composition	defect level above the valence band (lab-measured) [meV]
GaAs (acceptor, for Mg)	28
InP (acceptor, for C)	43
GaN (film, acceptor, approximate thermal activation energy, Mg-doped, annealed at 800 C, for Mg)	140
ZnSe (acceptor activation energy, MOVPE-grown, for Sb)	69
SiC (6H, acceptor, k1 site, thermal activation energy, tentative assignment, for Al, 150 to 320 K)	245
GaN (acceptor, for Cd)	550
CuInSe2 (I-42d, chalcopyrite, acceptor, for In vacancy)	50
GaAs (acceptor, for C)	27
In0.53Ga0.47As (acceptor, for Si)	33
In0.12Ga0.88As (acceptor, thick unstrained layer, for Mg)	27
SiC (P63mc, 6H, acceptor, for Al)	239
SiC (P63mc, 6H, acceptor, shallowest level, for Al)	200
InP (acceptor, P site, for Ge, 2 K)	210
Ga0.47In0.53As (acceptor, for Zn)	22
GaAs (acceptor, As site, low concentration, for Ge)	40
InP (acceptor, for Mg)	41
C (Fd-3m, diamond, shallow acceptor, for B)	370
Ge (acceptor, ground state, for B)	11
GaP (3e+16 carriers per cm³, acceptor, thermal, compensating donors 1.8e16 cm-3, for C)	47
CdTe (single acceptor, approximate, for A-center (Cd vacancy-Cl on Te pair))	120
GaP (acceptor, isolated, approximate, for Zn)	70
Ge (acceptor, A(Cu,D2), ground state, for Cu-D2 complex)	18
SiC (R3m, 15R, acceptor, first cubic site, for Ga)	305
GaAs (acceptor, for Si)	35
CdTe (acceptor, substitutional on Cd site, for Ag)	108
C (Fd-3m, diamond, acceptor ionisation energy, for B)	370
ZnO (acceptor, from donor-acceptor pair line, N-implanted, for N)	177
SiC (F-43m, 3C, shallow acceptor, for B)	350
GaN (wurtzite, acceptor, for Zn)	340
Ge (acceptor, assignment to Cu-H not definitive, for Cu-H complex)	80
GaAs (acceptor, on Ga site, for Be)	28
SiC (F-43m, 3C, shallow acceptor, Si site, for B)	350